Measured properties

According to lab measurements, Ag0.9457Ge0.0543 (polycrystal, for Ag, 973 to 1123 K) has an activation energy of diffusion of 185.1 kJ/mol.

According to lab measurements, Ni (for Ag) has an activation energy of diffusion of 279 kJ/mol.

According to lab measurements, Al (polycrystal, for Tl, 737 to 862 K) has an activation energy of diffusion of 152.7 kJ/mol.

According to lab measurements, Al0.9995Si0.0005 (interdiffusion, for Si, 723 to 873 K) has an activation energy of diffusion of 125 kJ/mol.

According to lab measurements, Fe0.981V0.019 (for Cr) has an activation energy of diffusion of 238.6 kJ/mol.

According to lab measurements, Fe (γ, for Fe, 1444 to 1634 K) has an activation energy of diffusion of 284 kJ/mol.

In the laboratory, Cu0.771Ni0.229 (for Ni, 1203 to 1386 K) shows an activation energy of diffusion of 208.1 kJ/mol.

In the laboratory, Zr (Im-3m, polycrystal, β, for Fe, 1176 to 1886 K) shows an activation energy of diffusion of 108 kJ/mol.